Experimental results

| composition | magnetic order, experimental |
|---|---|
| CdPdF4 (Pa-3, CaF2 variant) | antiferromagnetic |